Values from experiment

- Na2Al12O19 (at 589 nm, hexagonal, along c): refractive index (experimental) 1.6
- SrLaOH(CO3)2(H2O) (at 589 nm, middle principal value): refractive index (experimental) 1.7
- NaBeSi3O7(OH) (Pnma, at 589 nm, epididymite, optically positive sample, middle principal value): refractive index (experimental) 1.5
- Na2CaSi20Al4O48(H2O)14 (at 589 nm, mordenite, middle principal value): refractive index (experimental) 1.5
- Al2SiO4F2 (at 589 nm, topaz, pale pink gem, some OH for F): refractive index (experimental) 1.6
- ZnSe (ceramic, at 1500 nm, 293 K): refractive index (experimental) 2.5
- SrSe (at 656 nm): refractive index (experimental) 2.2
- KCl (Fm-3m, at 185.2 nm, sylvine, 291 K): refractive index (experimental) 1.8
- Pd (at 488 nm): refractive index (experimental) 1.5
- ZnS (F-43m, at 200 nm, cubic): refractive index (experimental) 2.3
- MnGaF5(H2O)7 (biaxial negative, single value given): refractive index (experimental) 1.4
- K3H(SO4)2 (at 589 nm, monoclinic, least principal value): refractive index (experimental) 1.5
- YAl3(BO3)4 (at 1062 nm, Nd-doped, in the basal plane): refractive index (experimental) 1.8
- TiO2 (P42/mnm, at 589 nm, rutile, greatest principal value): refractive index (experimental) 2.9
- Zn2(AsO4)(OH) (at 589 nm, adamite, greatest principal value): refractive index (experimental) 1.8
- KClO4 (at 589 nm, orthorhombic, greatest principal value, 298 K): refractive index (experimental) 1.5
- C (Fd-3m, diamond, visible light): refractive index (experimental) 2.4
- BaSO4 (Pnma, at 431 nm, baryte, middle principal value, 291 K): refractive index (experimental) 1.6
- KH2PO4 (at 366.288 nm, in the basal plane): refractive index (experimental) 1.5
- LiF (at 5000 nm): refractive index (experimental) 1.3
- CsGa(SO4)2(H2O)12 (Pa-3, at 589 nm, H4_13): refractive index (experimental) 1.5
- Mn3CaNaHSi5O15 (at 589 nm, marsturite, greatest principal value): refractive index (experimental) 1.7
- Pb5(AsO3)3Cl (at 486 nm, finnemanite, along c): refractive index (experimental) 2.3
- BaSO4 (Pnma, at 480 nm, baryte, least principal value, 292 K): refractive index (experimental) 1.6